Values from experiment

Al2O3 (R-3c, approximate) | measured | melting point 2040 °C
UB4 (tetragonal, liquidus temperature) | measured | melting point 2550 °C
POBr3 | measured | melting point 56 °C
Cd4GeSe6 (incongruent, at four-phase point with vapour (71.3 kPa)) | measured | melting point 863 °C